Experiments find that KCl (Fm-3m, rock salt, 298 K) has a Grüneisen parameter of 1.373.
Experiments find that SiO2 (quartz) has a Grüneisen parameter of 0.57.
Experiment gives Mg2SiO4 (α (olivine), 300 K) a Grüneisen parameter of 1.2.
Experiments find that CaCO3 (R-3c, calcite, thermodynamic, with Hill average bulk modulus, 298 K) has a Grüneisen parameter of 0.567.
Experiment gives NaF (298 K) a Grüneisen parameter of 1.51.
Experiment gives Th a Grüneisen parameter of 1.65.
Experiment gives LiF (283 K) a Grüneisen parameter of 1.58.
Experiment gives Mg3Al2Si3O12 (Ia-3d, pyrope garnet) a Grüneisen parameter of 1.5.
Experiments find that KCl (Fm-3m, NaCl structure, 298 K) has a Grüneisen parameter of 1.49.
Experiments find that Ir has a Grüneisen parameter of 1.97.
Experiments find that Ag (derived from tabulated expansion, bulk modulus, density and specific heat) has a Grüneisen parameter of 2.355.
Experiments find that CsPbCl3 (Pm-3m, cubic perovskite, isotropic Hill average from single-crystal elastic constants, 323 K) has a Grüneisen parameter of 1.526.
Experiment gives SiO2 (quartz) a Grüneisen parameter of 0.68.
Experiment gives MnO (Fm-3m, B1) a Grüneisen parameter of 1.51.
Experiment gives KCl (283 K) a Grüneisen parameter of 1.45.
Experiments find that K (Im-3m, bcc) has a Grüneisen parameter of 1.34.